{"formula": "Al (99.992% Al (AA 1199))", "source": "measured", "melting point [°C]": 660}
{"formula": "SiO2 (quartz, approximate)", "source": "measured", "melting point [°C]": 1470}
{"formula": "HfC0.94 (maximum melting point, not corrected for zirconium impurity)", "source": "measured", "melting point [°C]": 3928}
{"formula": "Bi4Ge3O12 (cubic)", "source": "measured", "melting point [°C]": 1044}
{"formula": "Ru2B3 (congruent)", "source": "measured", "melting point [°C]": 1550}
{"formula": "ZrB12 (cubic)", "source": "measured", "melting point [°C]": 2250}
{"formula": "Ag2GeS3 (congruent)", "source": "measured", "melting point [°C]": 648}
{"formula": "KBF4", "source": "measured", "melting point [°C]": 570}
{"formula": "Cu2S", "source": "measured", "melting point [°C]": 1129}
{"formula": "MnP", "source": "measured", "melting point [°C]": 1098}
{"formula": "SbAs (hexagonal, approximate)", "source": "measured", "melting point [°C]": 680}
{"formula": "Os (hcp)", "source": "measured", "melting point [°C]": 3000}
{"formula": "Pb5Sb6S14 (incongruent)", "source": "measured", "melting point [°C]": 590}
{"formula": "Na2SO4(H2O)10 (monoclinic, incongruent)", "source": "measured", "melting point [°C]": 32.4}
{"formula": "SbH3", "source": "measured", "melting point [°C]": -88}
{"formula": "Ce2O3 (trigonal)", "source": "measured", "melting point [°C]": 2177}
{"formula": "TiS", "source": "measured", "melting point [°C]": 1927}
{"formula": "Ag2Sr3 (congruent)", "source": "measured", "melting point [°C]": 665}
{"formula": "W", "source": "measured", "melting point [°C]": 3382}
{"formula": "Fe3O4 (spinel)", "source": "measured", "melting point [°C]": 1594}
{"formula": "Os", "source": "measured", "melting point [°C]": 3015}
{"formula": "Na (Im-3m, bcc)", "source": "measured", "melting point [°C]": 97.7}
{"formula": "TaB2", "source": "measured", "melting point [°C]": 3140}
{"formula": "ClO2SbF6", "source": "measured", "melting point [°C]": 235}